compound	elastic constant C44 (experimental) [GPa]
Mn3Al2Si3O12 (spessartite, garnet, 95 mol% spessartite, 298 K)	95